Experimental results

composition	thermal conductivity (measured) [W/(cm K)]
Ge (300 K)	0.61